As measured, MgSO4 (at 1.6 MHz) is found to have a static permittivity of 8.2.
As measured, Na0.76Ca0.24Al1.24Si2.76O8 (plagioclase, var. oligoclase, at radio frequencies) is found to have a static permittivity of 6.03.
As measured, InP (300 K) is found to have a static permittivity of 12.1.
Ca0.7Nd0.3Ti0.7Al0.3O3 (perovskite, at microwave frequency) was studied experimentally, and its static permittivity equals 43.
S (orthorhombic, at high radio frequency, along c) was studied experimentally, and its static permittivity equals 4.61.
As measured, LiAlSi2O6 (spodumene) is found to have a static permittivity of 8.4.
As measured, NaF (Fm-3m, NaCl type) is found to have a static permittivity of 4.9.
As measured, Ta2O5 (α, at 1 kHz, in the basal plane, 77 K) is found to have a static permittivity of 30.
As measured, La4PrCrTi3O15 (ceramic, at 4.8 GHz) is found to have a static permittivity of 34.6.
ZnO (component for shear acoustic mode, 300 K) was studied experimentally, and its static permittivity equals 8.33.
SiO2 (amorphous, fused quartz, 293 K) was studied experimentally, and its static permittivity equals 3.75.
As measured, Li2MgTi0.7(Mg0.3333Nb0.6667)0.3O4 (ceramic, at microwave frequency) is found to have a static permittivity of 16.19.
As measured, RbH2AsO4 (unclamped (constant stress), in the basal plane) is found to have a static permittivity of 41.
BaTiO3 (tetragonal perovskite, single-domain, constant stress, along a, 298 K) was studied experimentally, and its static permittivity equals 3200.
Al2O3 (ceramic, microwave frequencies, nominal rounded value) was studied experimentally, and its static permittivity equals 10.
BeO (ceramic, at 1 MHz, 99.6% purity) was studied experimentally, and its static permittivity equals 6.5.